{"formula": "K2HgFe(NO2)6 (J2_1 or related)", "source": "lab-measured", "unit cell": "a = 10.24 Å"}
{"formula": "YbS (Fm-3m, NaCl type)", "source": "lab-measured", "unit cell": "a = 5.696 Å"}
{"formula": "CrOBr (orthorhombic)", "source": "lab-measured", "unit cell": "a = 3.86 Å, b = 3.23 Å"}
{"formula": "(Na0.66Zr0.33)2P2O7 (orthorhombic)", "source": "lab-measured", "unit cell": "a = 6.867 Å, b = 12.345 Å, c = 27.527 Å"}
{"formula": "Ni0.4Zn0.6Al2O4 (Fd-3m, spinel, quenched from 1473 K)", "source": "lab-measured", "unit cell": "a = 8.076 Å"}
{"formula": "PbTlCuAs2S5 (wallisite)", "source": "lab-measured", "unit cell": "a = 7.98 Å, b = 8.98 Å, c = 7.76 Å"}
{"formula": "Sr2LuSbO6 (cubic)", "source": "lab-measured", "unit cell": "a = 8.188 Å"}
{"formula": "Co64V15Si9Al12 (I4/mmm, powder, D0_22, 298 K)", "source": "lab-measured", "unit cell": "a = 3.825 Å, c = 6.275 Å"}
{"formula": "H (P63/mmc, β, hcp, below -259.34 C)", "source": "lab-measured", "unit cell": "a = 3.776 Å, c = 6.162 Å"}
{"formula": "Na2MgAl10O17 (R-3m, β″-alumina, MgO-stabilized, 8.10% Na2O, 5.00% MgO)", "source": "lab-measured", "unit cell": "a = 5.622 Å, c = 33.51 Å"}
{"formula": "Sr2Sn (NiSiTi type)", "source": "lab-measured", "unit cell": "a = 8.402 Å, b = 5.378 Å, c = 10.078 Å"}
{"formula": "FeSn (P6/mmm, CoSn type (B35))", "source": "lab-measured", "unit cell": "a = 5.303 Å"}
{"formula": "KHF2 (F5_2)", "source": "lab-measured", "unit cell": "a = 5.68 Å, c = 6.82 Å"}
{"formula": "CdThF6 (LaF3 type)", "source": "lab-measured", "unit cell": "a = 6.963 Å, c = 7.109 Å"}
{"formula": "CoO (rock-salt)", "source": "lab-measured", "unit cell": "a = 4.26 Å"}
{"formula": "SbNbO4 (orthorhombic)", "source": "lab-measured", "unit cell": "a = 5.53 Å, b = 4.9 Å, c = 11.89 Å"}